Reported measurements

composition, source, magnetic order
"DyZn (Pm-3m, CsCl type)", measured, ferromagnetic
YbCrO3 (canted), measured, antiferromagnetic
"TbAs (Fm-3m, NaCl type)", measured, antiferromagnetic
FeO (fcc), measured, antiferromagnetic
"TbCrO3 (Cr sublattice, with weak ferromagnetism)", measured, antiferromagnetic
Pb3Mn2MoO9 (perovskite), measured, antiferromagnetic
"FeTe (hexagonal, CVD-grown)", measured, ferromagnetic
Gd80Au20 (amorphous), measured, ferromagnetic
"BaMnF4 (spins along b, slightly canted)", measured, antiferromagnetic
"U(Pt0.95Pd0.05)3 (zero field, suppressed above 12-13 T in plane)", measured, antiferromagnetic
"Mn3Zn0.93N (polycrystal, antiperovskite)", measured, antiferromagnetic
"NpNiGa5 (canted, with ferromagnetic component along c)", measured, antiferromagnetic
"NiS (P63/mmc, NiAs type, low-temperature phase, below 260 K)", measured, antiferromagnetic
Dy(OH)3, measured, ferromagnetic
FeOOH (α (goethite)), measured, antiferromagnetic
PrOs2 (mixed C14 and C15 phases), measured, ferromagnetic
Ce(Ru0.35Rh0.65)2Si2, measured, antiferromagnetic
Gd0.8Y0.2, measured, ferromagnetic
"FePd (Fm-3m, disordered fcc, atomically disordered)", measured, ferromagnetic
Mn3ZnN, measured, antiferromagnetic
FeCl2 (hexagonal), measured, antiferromagnetic
CoO (type II), measured, antiferromagnetic
"HoMo6S8 (reentrant superconductor, normal below Curie temperature)", measured, ferromagnetic
"Y2Fe14B (P42/mnm, 4.2 K)", measured, ferromagnetic
"La0.63Y0.07Ca0.3MnO3 (ceramic, orthorhombic perovskite)", measured, ferromagnetic
CuBr2 (monoclinic), measured, antiferromagnetic
Sr2FeMoO6 (body-centered tetragonal double perovskite), measured, ferrimagnetic
"GdB4 (P4/mbm, non-collinear)", measured, antiferromagnetic
Tb (below 221 K; helical from 221 to 229 K), measured, ferromagnetic
"Co (Fm-3m, β (fcc))", measured, ferromagnetic
HoRh2Si2 (zero-field ground state), measured, antiferromagnetic
"BiFeO3 (film, G-type, epitaxial film on SrTiO3, mostly relaxed, spin cycloid modulated)", measured, antiferromagnetic